Measured properties

Measurements on Ca3V8O22(H2O)15 (at 589 nm, sherwoodite, in the basal plane) yield a refractive index of 1.8.
Measurements on BaTiO3 (at 457.9 nm, along c, 298 K) yield a refractive index of 2.5.
Measurements on LiKPt(CN)4(H2O)3 (at 589 nm, least principal value) yield a refractive index of 1.6.
Measurements on Fe3(PO4)2(OH)2 (P21/c, at 589 nm, barbosalite, greatest principal value) yield a refractive index of 1.8.
By experiment, one obtains for Mn3Al2(SiO4)3 (Ia-3d, at 589 nm, garnet, ideal end-member composition) a refractive index of 1.8.
Measurements on Ce2(SO4)3(H2O)4 (at 589 nm, monoclinic, least principal value) yield a refractive index of 1.6.
By experiment, one obtains for InP (at 590 nm) a refractive index of 3.6.
By experiment, one obtains for CdTe (polycrystal, pressed infrared optical material) a refractive index of 2.7.